Measured properties

formula & method & bond length [Å] \\
\hline
MgF2 (P42/mnm, rutile, for Mg-F) & experiment & 2 \\
(H3O)2SO4 (C2/c, S(1)-O(2), for S-O, 83 K) & experiment & 1.478 \\
Al2SiO5 (Pnma, sillimanite, tetrahedral Al site, for Al-O) & experiment & 1.77 \\
K2CS3(H2O) (P21/c, K(1)-O, for K-O) & experiment & 2.738 \\
Li2MnCl4 (Fd-3m, powder, inverse spinel, tetrahedral Li site, for Li-Cl) & experiment & 2.391 \\
LiBO2 (II (zinc-blende superstructure), for B-O) & experiment & 1.48 \\
U(Co0.75Cu0.25)2Ge2 (I4/mmm, ThCr2Si2 type, for U-(Co,Cu)) & experiment & 3.199 \\
Sm (trigonal, HHC stacking, shorter of two near-neighbour distances, for Sm-Sm, 298 K) & experiment & 3.587 \\
SrBi2Ta2O9 (Cmc21, ferroelectric orthorhombic A21am, shortest of four Bi-O(3) bonds in the Bi2O2 layer, for Bi-O) & experiment & 2.19 \\
RbAmO2CO3 (mean over 12-coordinated Rb, for Rb-O) & experiment & 3.06 \\
XeF6 (Fm-3c, IV (cubic), basal F, hexamer, for Xe-F) & experiment & 1.92 \\
GdCo5 (for Gd-Co) & experiment & 2.87 \\